Band gap
- AgIO3: 3.4 eV
- Cs2AgTlCl6: 1.96 eV